[experimental] Be (α hcp, 293 K): heat capacity = 17 J/(mol K)
[experimental] Si (fcc lattice, 293 K): heat capacity = 19.7 J/(mol K)
[experimental] TiO2 (P42/mnm, rutile, 298 K): heat capacity = 55.1 J/(mol K)
[experimental] NbSe2 (298.15 K): heat capacity = 73.52 J/(mol K)
[experimental] BN (hexagonal): heat capacity = 20.4 J/(mol K)
[experimental] Sn (grey, 291 K): heat capacity = 24.8 J/(mol K)
[experimental] Na (Im-3m, bcc): heat capacity = 28.39 J/(mol K)
[experimental] Tc (298 K): heat capacity = 25.88 J/(mol K)
[experimental] BaS (298 K): heat capacity = 49 J/(mol K)
[experimental] Pt (Fm-3m, fcc, 293 K): heat capacity = 26 J/(mol K)
[experimental] Sn (293 K): heat capacity = 25.9 J/(mol K)
[experimental] BeCl2 (298 K): heat capacity = 64.8 J/(mol K)
[experimental] BN (298.15 K): heat capacity = 19.7 J/(mol K)
[experimental] ZnS (298 K): heat capacity = 46.1 J/(mol K)
[experimental] Ag2S (acanthite, 298 K): heat capacity = 75.3 J/(mol K)
[experimental] KHF2 (298 K): heat capacity = 76.82 J/(mol K)
[experimental] Pr (298 K): heat capacity = 28.4 J/(mol K)
[experimental] KAlSi3O8 (adularia, mean over range, 293 to 373 K): heat capacity = 216.1 J/(mol K)
[experimental] Fe3O4 (298.15 K): heat capacity = 151.08 J/(mol K)
[experimental] P (white, 298 K): heat capacity = 24.49 J/(mol K)
[experimental] Cr (interpolated between 273 and 373 K, 300 K): heat capacity = 23.21 J/(mol K)
[experimental] BeS (298 K): heat capacity = 34 J/(mol K)
[experimental] P (white form, inferred from melting point): heat capacity = 23.84 J/(mol K)
[experimental] Cd (mean over the range, 273 to 373 K): heat capacity = 26.2 J/(mol K)
[experimental] Sn (white, mean over 0 to 100 °C, 273 to 373 K): heat capacity = 27.3 J/(mol K)
[experimental] Fe7S8 (pyrrhotite, 273 to 373 K): heat capacity = 395.2 J/(mol K)
[experimental] W (mean specific heat): heat capacity = 24.6 J/(mol K)
[experimental] Ru (hcp, 298 K): heat capacity = 24.1 J/(mol K)
[experimental] Al (273 K): heat capacity = 23.5 J/(mol K)
[experimental] C (Fd-3m, diamond, 293 K): heat capacity = 5.93 J/(mol K)
[experimental] K2SO4 (298 K): heat capacity = 131.46 J/(mol K)
[experimental] CaCO3 (R-3c, calcite, coarse, 99.97% pure, 294.3 K): heat capacity = 81.35 J/(mol K)